Values from experiment

According to lab measurements, CsI (Pm-3m, CsCl structure, adiabatic, 298 K) has an elastic constant C44 of 6.4 GPa. In the laboratory, SiO2 (β-quartz, 853 K) shows an elastic constant C44 of 36.06 GPa. In the laboratory, KCl (Fm-3m, sylvite, 298 K) shows an elastic constant C44 of 6.27 GPa. In the laboratory, InAs (F-43m, zincblende, n-type, 298 K) shows an elastic constant C44 of 39.59 GPa.